{"formula": "CdSe", "source": "measured", "hole mass [m_e]": 0.5}
{"formula": "GaSb (F-43m, zinc blende, light holes)", "source": "measured", "hole mass [m_e]": 0.042}